Reported measurements

formula, source, refractive index
"HgO (at 589 nm, montroydite, middle principal value)", experimental, 2.5
"Be3Al2Si6O18 (at 589 nm, beryl, synthetic emerald, least principal value)", experimental, 1.6